Laboratory data

Researchers measured NH4N3 (solid) and found that its formation enthalpy is 27 kcal/mol.